Laboratory data

CdCl2 (298 K) was studied experimentally, and its standard entropy equals 115 J/(mol K). B (298 K) was studied experimentally, and its standard entropy equals 5.9 J/(mol K). Au (300 K) was studied experimentally, and its standard entropy equals 48 J/(mol K). As measured, Li2B4O7 (tetragonal) is found to have a standard entropy of 158 J/(mol K). As measured, MgAl2O4 (Fd-3m, spinel, 298.15 K) is found to have a standard entropy of 89 J/(mol K). Se (grey, 298 K) was studied experimentally, and its standard entropy equals 42 J/(mol K). BaCl2 (298 K) was studied experimentally, and its standard entropy equals 125 J/(mol K). Ca3SiO5 (hatrurite, 298 K) was studied experimentally, and its standard entropy equals 169 J/(mol K). As measured, ThO2 (Fm-3m, fluorite, 298 K) is found to have a standard entropy of 65 J/(mol K). CuTlSe (298 K) was studied experimentally, and its standard entropy equals 150 J/(mol K). As measured, CaH2 (Pnma, 298.15 K) is found to have a standard entropy of 41 J/(mol K). As measured, KAl3Si3O10(OH)2 (muscovite, 298 K) is found to have a standard entropy of 288 J/(mol K). As measured, Cu2Se (α cubic) is found to have a standard entropy of 133 J/(mol K). As measured, C (graphite, 298 K) is found to have a standard entropy of 5.7 J/(mol K). RbF (cubic, 298 K) was studied experimentally, and its standard entropy equals 75 J/(mol K). As measured, SbOCl (P21/c, 298 K) is found to have a standard entropy of 108 J/(mol K). As measured, GaCl3 (298 K) is found to have a standard entropy of 135 J/(mol K). SiO2 (low tridymite, 298 K) was studied experimentally, and its standard entropy equals 44 J/(mol K). Li (298.15 K) was studied experimentally, and its standard entropy equals 29 J/(mol K). As measured, MnCl2 (298 K) is found to have a standard entropy of 118 J/(mol K). As measured, Li (298 K) is found to have a standard entropy of 29 J/(mol K). SbOCl (monoclinic, 298 K) was studied experimentally, and its standard entropy equals 108 J/(mol K). As measured, KF (298 K) is found to have a standard entropy of 67 J/(mol K). As measured, ZnSO4 (zinkosite, 298.15 K) is found to have a standard entropy of 110 J/(mol K).